Experimental results

- AlN (film, 3.2e+15 carriers per cm³, n-type, Si-doped, sample B, 300 K): electron mobility (measured) 56 cm²/(V s)
- Hg0.81Cd0.19Te (n-type, 77 K): electron mobility (measured) 200000 cm²/(V s)
- CdTe (F-43m, zincblende, 300 K): electron mobility (measured) 1050 cm²/(V s)
- SnO2 (film, 3e+20 carriers per cm³, Sb-doped, 500 nm film on SiO2-coated glass, Hall): electron mobility (measured) 4.2 cm²/(V s)
- GaAs (film, 2.6e+14 carriers per cm³, n-type vapour phase epitaxial, carriers given as N_D-N_A, Hall, 295 K): electron mobility (measured) 8200 cm²/(V s)
- InSb (78 K): electron mobility (measured) 500000 cm²/(V s)
- Cd3As2 (film, evaporated large-grain film 3.6 um thick, degenerate n-type, Hall): electron mobility (measured) 4200 cm²/(V s)
- Si (light doping, 1e14 cm-3, 298 K): electron mobility (measured) 1420 cm²/(V s)
- GaAs (film, 4.5e+14 carriers per cm³, n-type, N-doped epitaxial layer, NH3 added in growth): electron mobility (measured) 6300 cm²/(V s)
- Na (Hall, 298 K): electron mobility (measured) 48 cm²/(V s)
- GaAs (5.6e+18 carriers per cm³, n-type, Te-doped, Hall, 77 K): electron mobility (measured) 1858 cm²/(V s)
- In2Se3 (lightly doped, 300 K): electron mobility (measured) 30 cm²/(V s)
- ZnO (undoped, seeded chemical vapor transport, ND-NA 1e17 cm-3, Hall): electron mobility (measured) 207 cm²/(V s)
- SiC (P63mc, 6H, 298 K): electron mobility (measured) 460 cm²/(V s)
- SnO2 (film, 6e+20 carriers per cm³, nominally F-doped, spray pyrolysis above 400 C): electron mobility (measured) 20 cm²/(V s)
- CdTe (cubic, n-type, maximum, impurity scattering below 170 K, Hall, 170 K): electron mobility (measured) 1200 cm²/(V s)
- SiC (F-43m, film, 3.6e+19 carriers per cm³, 3C, n-type, N-doped epilayer, Hall): electron mobility (measured) 121 cm²/(V s)
- ZnO (film, 6e+20 carriers per cm³, In-doped, spatial ALD at 200 C): electron mobility (measured) 3 cm²/(V s)
- Ga0.57In0.43P (5e+17 carriers per cm³, n-type, vapour-phase epitaxial on (100) GaAs, 300 K): electron mobility (measured) 600 cm²/(V s)
- GaP (very lightly doped limit, 300 K): electron mobility (measured) 200 cm²/(V s)
- GaAs (5.1e+18 carriers per cm³, n-type, Te-doped, Hall, 77 K): electron mobility (measured) 1923 cm²/(V s)
- AlAs0.08Sb0.92 (film, 5.2e+16 carriers per cm³, n-type, Te-doped, MBE, Hall, 300 K): electron mobility (measured) 910 cm²/(V s)
- Si (doping 1e15 cm-3, 300 K): electron mobility (measured) 1350 cm²/(V s)
- GaN (film, 7e+16 carriers per cm³, HVPE film on sapphire, 298 K): electron mobility (measured) 845 cm²/(V s)
- In0.53Ga0.47As (film, undoped): electron mobility (measured) 9900 cm²/(V s)
- In2O3 (film, 5e+20 carriers per cm³, doped with 2 at.% Sn, spray-hydrolysed, approximate average): electron mobility (measured) 45 cm²/(V s)
- AgBr (Fm-3m): electron mobility (measured) 240 cm²/(V s)
- GaAs (film, 2e+18 carriers per cm³, n-type, SnTe-doped MBE layer, 77 K): electron mobility (measured) 2100 cm²/(V s)
- InAs (F-43m, sphalerite, 298 K): electron mobility (measured) 40000 cm²/(V s)
- ZnSnN2 (amorphous, film, 8.1e+18 carriers per cm³, n-type, annealed at 450 °C, X-ray amorphous, nanocrystalline, Hall): electron mobility (measured) 1.22 cm²/(V s)
- Ga2O3 (C2/m, film, 2.5e+16 carriers per cm³, β, grown by MOCVD, 298 K): electron mobility (measured) 184 cm²/(V s)
- Zn0.965Ge0.035O (film, 4.8e+20 carriers per cm³, n-type, sputtered, dopant level of highest conductivity, Hall, 298 K): electron mobility (measured) 15 cm²/(V s)